Values from experiment

| compound | formation enthalpy [kJ/mol], experimental |
|---|---|
| PtZr | -190 |
| (NH4)2Cr2O7 | -1780 |
| CaAl2Si2O8 (anorthite, 298 K) | -4230 |
| CaAl2Si4O12(H2O)3.5 (β-leonhardite, 298 K) | -7110 |
| Mo4O11 (mP60, derived from peritectic phase equilibrium, 298.15 K) | -2830 |
| PbCO3 (cerussite, 298.15 K) | -699 |
| Ag3PO4 (cubic, 298 K) | -990 |
| Ca3Al2O6(CaSO4)(H2O)12 (298 K) | -8710 |
| Na2B8O13 (298 K) | -5900 |
| Ca3(PO4)2 (α, 298 K) | -4140 |
| CsMoF6 | -2090 |
| Al2Si2O5(OH)4 (kaolinite, 298.15 K) | -4120 |